Values from experiment

AlSeBr (monoclinic) | measured | unit cell a = 16.97 Å, b = 12.87 Å, c = 18.73 Å
Au6Sn (P63/mmc, A3) | measured | unit cell a = 2.92 Å, c = 4.77 Å
Sr0.67Pt3B2 (hexagonal Ba0.67Pt3B2 type) | measured | unit cell a = 6.092 Å, c = 5.184 Å
CrO2 (tetragonal) | measured | unit cell a = 4.422 Å, c = 2.918 Å
Hg3TeO6 (cubic) | measured | unit cell a = 13.392 Å
NaBr (cubic) | measured | unit cell a = 5.977 Å
SrBi4Ti4O15 (Aurivillius, m = 4) | measured | unit cell a = 5.451 Å, b = 5.441 Å, c = 41.023 Å
DyAl3 (P63/mmc, Ni3Ti type) | measured | unit cell a = 6.097 Å, c = 9.534 Å